Measured properties

Cr (Im-3m, bcc) | experimental | Young's modulus 298 GPa
Zr2Be17 (266 K) | experimental | Young's modulus 310 GPa
TiN (film, 1.3 um film on steel, 2 min pre-sputtering, possible micro-defects) | experimental | Young's modulus 433 GPa
Pd (annealed) | experimental | Young's modulus 124.1 GPa
Pr2Fe14B (isotropic material, 298 K) | experimental | Young's modulus 138 GPa
Cr (film, electrodeposited at 50 C, annealed 1 h at 1200 C) | experimental | Young's modulus 225.55 GPa
Al2O3 (R-3c, (11-20) face, α, (11-20) oriented sample) | experimental | Young's modulus 420 GPa
Al (polycrystal, fcc, Hill average of single-crystal constants) | experimental | Young's modulus 70 GPa
(ZrO2)0.97(Y2O3)0.03 (ceramic, tetragonal, static modulus, TZP ceramic 2, 298 K) | experimental | Young's modulus 205 GPa
Al2O3 (ceramic, fully dense) | experimental | Young's modulus 404 GPa
Al2O3 (ceramic, density 3.9 g/cm3) | experimental | Young's modulus 395 GPa
Mg | experimental | Young's modulus 44.81 GPa
Cr3Si | experimental | Young's modulus 350 GPa
Fe35Ni25Co15Cr20Al5 (polycrystal, fcc, as cast) | experimental | Young's modulus 147 GPa
Ag (polycrystal, 99.97% purity, 293 K) | experimental | Young's modulus 82 GPa
Si (10 um thick SOI layer, along [100]) | experimental | Young's modulus 142 GPa
Cr2AlC (polycrystal, parallel to compaction direction, sample density 4.94 g/cm3) | experimental | Young's modulus 282 GPa
Mo0.817W0.183 (30 wt% W, stress relieved) | experimental | Young's modulus 345 GPa
B4C | experimental | Young's modulus 410 GPa
Re (773 K) | experimental | Young's modulus 379 GPa
Ru | experimental | Young's modulus 413 GPa
Si (heavily boron-doped, above 7e19 cm-3, approximate, along [110]) | experimental | Young's modulus 108 GPa
SiC (ceramic, hot-pressed, 298 K) | experimental | Young's modulus 424.6 GPa
Sc (low reliability, 296 K) | experimental | Young's modulus 75.5 GPa